Laboratory data

Mg3Bi2 (P-3m1, La2O3 type (D5_2), 298 K) was studied experimentally, and its formation enthalpy equals -155 kJ/mol.